Values from experiment

Experiments find that Bi (along c, 500 K) has a linear thermal expansion coefficient of 16.4 10⁻⁶/K.